{"formula": "Fe (carbonyl iron)", "source": "measured", "saturation magnetisation [T]": 2.15}
{"formula": "NiMn0.02Fe1.25Al0.75O4 (polycrystal, corrected to X-ray density, 298 K)", "source": "measured", "saturation magnetisation [T]": 0.0251}
{"formula": "Fe82B10Si8 (amorphous)", "source": "measured", "saturation magnetisation [T]": 1.74}
{"formula": "BaFe12O19 (film, c-axis oriented sputtered multilayer film, in-situ annealed, approximate average)", "source": "measured", "saturation magnetisation [T]": 0.4}
{"formula": "Sm0.38Y2.62Ga1.15Fe3.85O12 (film, garnet)", "source": "measured", "saturation magnetisation [T]": 0.02}
{"formula": "Co0.7Zn0.3Fe2O4 (polycrystal, 293 K)", "source": "measured", "saturation magnetisation [T]": 0.636}
{"formula": "Sm2Fe17N2 (R-3m, Th2Zn17 type)", "source": "measured", "saturation magnetisation [T]": 1.47}
{"formula": "PbFe12O19 (hexagonal ferrite, approximate)", "source": "measured", "saturation magnetisation [T]": 0.4}
{"formula": "Ni0.6Zn0.4Fe2O4 (film, epitaxial 12 um film on (100) MgO, deposited at 700 C)", "source": "measured", "saturation magnetisation [T]": 0.5}
{"formula": "MnBi (P63/mmc, NiAs type, 290 K)", "source": "measured", "saturation magnetisation [T]": 0.779}
{"formula": "Y3Fe5O12 (garnet, flux-grown)", "source": "measured", "saturation magnetisation [T]": 0.178}
{"formula": "Fe0.938Si0.062 (grain-oriented, 3.20% Si by weight)", "source": "measured", "saturation magnetisation [T]": 2}
{"formula": "Co (0 K)", "source": "measured", "saturation magnetisation [T]": 1.76}
{"formula": "Sm0.6Er0.4FeO3 (weak ferromagnetism of canted antiferromagnet)", "source": "measured", "saturation magnetisation [T]": 0.0083}
{"formula": "Fe (saturation flux density, 99.91% Fe)", "source": "measured", "saturation magnetisation [T]": 2.15}
{"formula": "Y2.69Bi0.31Fe4.65Al0.35O12 (film)", "source": "measured", "saturation magnetisation [T]": 0.138}
{"formula": "Ni0.9Au0.1 (film, fcc, 850 Å thick film, 298 K)", "source": "measured", "saturation magnetisation [T]": 0.3675}
{"formula": "Pr1Gd2Ga0.5Fe4.5O12 (Ia-3d, garnet)", "source": "measured", "saturation magnetisation [T]": 0.0152}
{"formula": "Y2Fe14B (298 K)", "source": "measured", "saturation magnetisation [T]": 1.44}
{"formula": "Co (technically pure, 298 K)", "source": "measured", "saturation magnetisation [T]": 1.787}
{"formula": "Fe (Im-3m, film, bcc, sputtered, typical value)", "source": "measured", "saturation magnetisation [T]": 2.011}
{"formula": "GdCo5 (P6/mmm, CaCu5 type)", "source": "measured", "saturation magnetisation [T]": 0.364}
{"formula": "Sm3Fe5O12 (Ia-3d, garnet, 298 K)", "source": "measured", "saturation magnetisation [T]": 0.17}
{"formula": "Ni0.4Mg0.6Fe2O4 (Fd-3m, ceramic, spinel, slowly cooled (annealed), extrapolated to 0 K, 0 K)", "source": "measured", "saturation magnetisation [T]": 0.1952}